compound & method & elastic constant C33 [GPa] \\
\hline
Dy (P63/mmc, hcp) & experiment & 78.6 \\
ZnS (hexagonal, constant electric field) & experiment & 127.6 \\
SiO2 (coesite, 298 K) & experiment & 232 \\
FeSO4(H2O)7 (monoclinic, unique axis along z) & experiment & 37.6 \\
Cr2O3 (eskolaite, 298 K) & experiment & 362 \\
LiTaO3 & experiment & 271 \\
Be3Al2Si6O18 (P6/mcc, beryl, 298 K) & experiment & 277.6 \\
NiSO4(H2O)6 (tetragonal) & experiment & 29.3 \\
TiB2 & experiment & 439.3 \\
LiIO3 (hexagonal, constant electric field, 298 K) & experiment & 52.9 \\
Zr (hexagonal, 298 K) & experiment & 164.9 \\
SiO2 (α-cristobalite) & experiment & 42 \\
Be2SiO4 (R-3, phenacite, 298 K) & experiment & 391 \\
CdS (P63mc, wurtzite) & experiment & 93.9 \\
Be (75 K) & experiment & 342.2 \\
Se (trigonal, 300 K) & experiment & 74.1 \\